Co0.6Zn0.4Fe2O4 (Fd-3m, spinel, ferrimagnetic ordering, printed as Néel temperature) | experimental | Curie temperature 513 K
YTiO3 (perovskite, approximate) | experimental | Curie temperature 27 K
Fe3Sn | experimental | Curie temperature 725 K
Mn48Ni42In10 (Fm-3m, polycrystal, L2_1 austenite, austenite phase, melt-spun ribbon, nominal composition) | experimental | Curie temperature 311 K
TiCoSn | experimental | Curie temperature 143 K
Fe2C (χ) | experimental | Curie temperature 520 K
Ba2NaOsO6 (Fm-3m, double perovskite) | experimental | Curie temperature 6.8 K
Fe72Pt28 (atomically ordered) | experimental | Curie temperature 505 K
Fe4GeTe2 (R-3m, 7 layers thick) | experimental | Curie temperature 270 K
Ho0.95Th0.05 (P63/mmc, hcp, from helix to structure with large basal ferromagnetic component) | experimental | Curie temperature 40 K
Co (fcc) | experimental | Curie temperature 1388 K
EuO (Eu-rich samples) | experimental | Curie temperature 69.3 K
ZnCMn3 (perovskite type) | experimental | Curie temperature 353 K
Lu2Co17 | experimental | Curie temperature 1210 K
YTiO3 (approximate) | experimental | Curie temperature 30 K
Pr2Fe17 | experimental | Curie temperature 287 K
Sm2Mo2O7 (Fd-3m, pyrochlore) | experimental | Curie temperature 93 K
La0.67Sr0.33MnO3 | experimental | Curie temperature 355 K
Co64B24C12 (amorphous) | experimental | Curie temperature 539 K
Mg0.5Zn0.5Fe2O4 (ceramic, spinel, combustion-synthesised, sintered at 900 C) | experimental | Curie temperature 435 K
Eu0.922Gd0.078O | experimental | Curie temperature 136 K
NdAgSi (P6/mmm, AlB2 type) | experimental | Curie temperature 20 K
Ni48.9Mn27.7Ga23.4 | experimental | Curie temperature 373 K
Cr2Ge2Te6 (film, bilayer) | experimental | Curie temperature 30 K
Co0.9414Rh0.0586 (Fm-3m, fcc) | experimental | Curie temperature 1300 K
Co2MnGe (bulk) | experimental | Curie temperature 905 K
Co (film, 1.5 monolayers on Cu(001)) | experimental | Curie temperature 150 K
V0.1Cr0.8Mn0.1Te | experimental | Curie temperature 330 K
Nd0.7Sr0.3MnO3 (film, oxygen-16 sample) | experimental | Curie temperature 204 K
Co2MnSi (Heusler) | experimental | Curie temperature 985 K
Fe0.5Co0.5 | experimental | Curie temperature 1253 K
Li0.5Fe1.25Cr1.25O4 (approximate) | experimental | Curie temperature 470 K